Experimental results

Measurements on Ce3Ni0.5SnS7 (hexagonal) yield a unit cell of a = 10.136 Å, c = 6.039 Å. Measurements on U3As4 (I-43d, Th3P4 type) yield a unit cell of a = 8.51 Å. Measurements on CeAs (Fm-3m, B1) yield a unit cell of a = 6.082 Å. Measurements on Cs2NaSmBr6 (Fm-3m, cubic elpasolite (K2NaAlF6 type)) yield a unit cell of a = 11.393 Å. By experiment, one obtains for Bi4Ti2.40Mn0.60O11.4 (layered perovskite, B2cb setting, 298 K) a unit cell of a = 5.402 Å, b = 5.416 Å, c = 32.733 Å. Measurements on Zr0.878Ce0.122O2 (P42/nmc, tetragonal, fluorite-type non-primitive cell, 298 K) yield a unit cell of a = 5.125 Å, c = 5.22 Å. By experiment, one obtains for NaNbO3 (ilmenite) a unit cell of a = 5.333 Å. Measurements on GdCa4O(BO3)3 yield a unit cell of b = 16.018 Å.